Measured properties

composition & method & refractive index \\
\hline
MgBa(Si2O5)2 (at 589 nm, least principal value) & experiment & 1.573 \\
SiO2 (amorphous, at 340 nm, 300 K) & experiment & 1.4788 \\
Al2SiO4F2 (at 589 nm, topaz, least principal value) & experiment & 1.6116 \\
NaF (at 405 nm) & experiment & 1.3319 \\
(NH4)4P2O7(H2O)1 (at 589 nm, monoclinic, greatest principal value) & experiment & 1.503 \\
Ge (at the band-gap energy) & experiment & 4 \\
PbCl2 (film, at 550 nm, evaporated) & experiment & 2.3 \\
Ca3Cr2Si3O12 (at 589 nm, uvarovite, cubic) & experiment & 1.87 \\
K2MnF5(H2O) (P21/m, at 656 nm, greatest principal value) & experiment & 1.423 \\
CaFeSiO4 (Pnma, at 589 nm, kirschsteinite, olivine type, synthetic, greatest principal value) & experiment & 1.743 \\
GaN (P63mc, at 360 nm, wurtzite) & experiment & 2.6 \\
MgO (film, at 550 nm, crystalline film, substrate 50 C) & experiment & 1.7 \\